Task: give the experimental result for ReF6.
Answer: melting point 19 °C

Q: What melting point has been measured for TiCl3Br?
A: -19 °C.

Task: give the experimental result for NaTe.
Answer: melting point 377 °C

Q: What melting point has been measured for Al2O3?
A: 2040 °C.